Laboratory data

Researchers measured ZrC0.820 and found that its Seebeck coefficient is -3.7 μV/K.
Researchers measured Be (423 K) and found that its Seebeck coefficient is 0.4 μV/K.
When Au (300 K) is measured, the Seebeck coefficient is 1.94 μV/K.
When Ni0.94Rh0.06 is measured, the Seebeck coefficient is -5.2 μV/K.
When Pd (873.1 K) is measured, the Seebeck coefficient is -27.68 μV/K.
Researchers measured Ni3B (290 K) and found that its Seebeck coefficient is -10.8 μV/K.
Researchers measured LuB12 (polycrystal, sintered, 14 to 20% porosity, 300 K) and found that its Seebeck coefficient is -2.8 μV/K.
Researchers measured HfN and found that its Seebeck coefficient is -2.96 μV/K.
Researchers measured Y (along c, 80 K) and found that its Seebeck coefficient is -4.5 μV/K.
Researchers measured Mo (173 K) and found that its Seebeck coefficient is 3.1 μV/K.
When Bi (along c, 298 K) is measured, the Seebeck coefficient is -100 μV/K.
When Bi2Te3 (film, 9.5e+20 carriers per cm³, n-type, layered sputtered film, 298 K) is measured, the Seebeck coefficient is -70 μV/K.
Researchers measured Bi2YO4Cu2Se2 (approximate value, metallic conduction, 298 K) and found that its Seebeck coefficient is 25 μV/K.
When U (300 K) is measured, the Seebeck coefficient is 7.1 μV/K.
When Sb (rhombohedral, along c, 800 K) is measured, the Seebeck coefficient is 15 μV/K.
When Ag6.5Sb6.5Ge37Te50 (1.2e+21 carriers per cm³, rhombohedral, p-type, carrier density at 300 K, 300 K) is measured, the Seebeck coefficient is 110 μV/K.
Researchers measured Sb2Te3 (film, 1.3e+20 carriers per cm³, p-type, as-deposited by sputtering at room temperature, nearly amorphous, Te-rich (about 66 at.% Te)) and found that its Seebeck coefficient is 148.02 μV/K.
When Cd (P63/mmc, hcp) is measured, the Seebeck coefficient is 2.8 μV/K.
Researchers measured TbB6 (polycrystal, hot-pressed, values corrected to or at zero porosity, 298 K) and found that its Seebeck coefficient is -1.1 μV/K.
Researchers measured Fe (99.95% pure, 173 K) and found that its Seebeck coefficient is 17.5 μV/K.
Researchers measured Ag (1000 K) and found that its Seebeck coefficient is 7.95 μV/K.
Researchers measured Ba8.01Ga16.61Si28.93 (3.2e+21 carriers per cm³, type I clathrate, n-type, 298 K) and found that its Seebeck coefficient is -40 μV/K.
Researchers measured TbB4 and found that its Seebeck coefficient is -6.5 μV/K.
When Y (older Pb reference scale, along c, 200 K) is measured, the Seebeck coefficient is -3.2 μV/K.
Researchers measured Au (Fm-3m, fcc, 273 K) and found that its Seebeck coefficient is 1.7 μV/K.
Researchers measured Ga0.5In0.5Sb (polycrystal, 5.7e+18 carriers per cm³, Te-doped, 300 K) and found that its Seebeck coefficient is -44 μV/K.
When UAl2 (high temperature) is measured, the Seebeck coefficient is 40 μV/K.
Researchers measured Ni0.7Fe0.3 (electrodeposited interconnected nanowire network, 298 K) and found that its Seebeck coefficient is -40.2 μV/K.
When IrP2 (6.9e+18 carriers per cm³, arsenopyrite, p-type, non-oriented crystal, grown from Sn(Cu) flux, 298 K) is measured, the Seebeck coefficient is 250 μV/K.
When Sm (older Pb reference scale, 300 K) is measured, the Seebeck coefficient is 1.5 μV/K.
Researchers measured Ni3Al (300 K) and found that its Seebeck coefficient is 5.4 μV/K.
Researchers measured Ta (80 K) and found that its Seebeck coefficient is 0.78 μV/K.